composition, source, formation enthalpy [kcal/mol]
LiF (298 K), experimental, -146